composition & method & bond length [Å] \\
\hline
Al2S3 (wurtzite type, for Al-S) & experiment & 2.31 \\